Q: What density has been measured for Fe3Ga4 (C2/m, Fe3Ga4 type, monoclinic)?
A: 7.58 g/cm³.

Task: give the experimental result for Na2Ca2(Al6Si9O30)(H2O)8 (mesolite, specific gravity).
Answer: density 2.26 g/cm³

Task: give the experimental result for BaSi2O5 (Pnma, sanbornite (β), X-ray density).
Answer: density 3.774 g/cm³

Q: What density has been measured for Ca4In2N (tetragonal, X-ray density from lattice parameters)?
A: 3.82 g/cm³.

Task: give the experimental result for LuI3 (Ce-doped).
Answer: density 5.6 g/cm³

Task: give the experimental result for PtS.
Answer: density 10.25 g/cm³

Task: give the experimental result for Li3GaN2 (powder).
Answer: density 3.35 g/cm³

Q: What density has been measured for SiO2 (amorphous, lechatelierite (silica glass))?
A: 2.19 g/cm³.